Measured properties

formula, source, refractive index
InAs (at 10600 nm), measured, 3.42
Si (at 826.6 nm), measured, 3.673